Values from experiment

formula	linear thermal expansion coefficient (lab-measured) [10⁻⁶/K]
AlN (ceramic, typical commercial ceramic, 298 to 673 K)	4.7
Er (P63/mmc, hcp, 673 K)	12